AlFe(CN)6 (relative to iron metal, for Fe, 300 K) by measurement -> isomer shift -0.13 mm/s
FeSe2 (marcasite, centre shift vs Fe, octahedral Fe2+, for Fe, 298 K) by measurement -> isomer shift 0.39 mm/s